compound, source, Curie temperature [K]
"IrMnSb (F-43m, C1_b half-Heusler)", lab-measured, 290
"GdCo12B6 (R-3m, SrNi12B6 type)", lab-measured, 166
GdIr2, lab-measured, 90
Fe0.764Al0.236, lab-measured, 673
"Co0.4Zn0.6Fe2O4 (inverse spinel, ferrimagnetic ordering, printed as Néel temperature)", lab-measured, 322
"Fe53Cr47 (P42/mnm, σ, approximate value)", lab-measured, 55
"Y2.525Eu0.475Ga1.0Fe4.0O12 (film, garnet)", lab-measured, 418
Y0.9Ce0.1CoO3, lab-measured, 7
"Tb (P63/mmc, α-cph, transition from antiferromagnetic to ferromagnetic)", lab-measured, 219.5
"NiMnO3 (R-3, ilmenite)", lab-measured, 437
"Cu2MnSn (Fm-3m, L2_1, approximate)", lab-measured, 530
"Dy (approximate, ferromagnetic to helical antiferromagnetic transition)", lab-measured, 90